Measured properties

formula	density (experimental) [g/cm³]
CoK2(SO4)2(H2O)6	2.22
RbBr (260 K)	3.364
Na6ClF(SO4)2 (sulfohalite)	2.5
Mn (I-43m, polycrystal, alpha, electrolytic, degassed to remove hydrogen)	7.48
Li2O (288 to 293 K)	2.01
Gd2(MoO4)3(H2O)4 (powder)	4.13
H2O (ice VI, quenched, metastable at 1 atm, 98 K)	1.31
KAlSi3O8 (microcline, specific gravity of natural mineral)	2.56
Ca3Si2O7(H2O)3 (foshallasite, given as specific gravity)	2.5
BaCl2 (α, monoclinic, 297 K)	3.856
Ni (Fm-3m, fcc)	8.903
Zr (P63/mmc, α, hcp, contains about 2% Hf)	6.501
Tb2PbS4 (cubic)	7.059
NbSi2 (hexagonal, from X-rays)	5.69
AgCuS (Cmcm, stromeyerite, calculated from X-ray cell)	6.33
Mn2SeBr2 (high-temperature phase, brownish form after heating to 100 C)	4.59